formula, source, magnetic order
Cr0.944Fe0.051Mn0.005 (Cr-5.5%Fe-0.5%Mn), lab-measured, antiferromagnetic
NiO (NaCl type), lab-measured, antiferromagnetic